Reported measurements

Ba0.4Na0.2NbO3 (mm2) | experimental | piezoelectric coefficient e24 3 C/m²
BaMnF4 (298 K) | experimental | piezoelectric coefficient e24 0.36 C/m²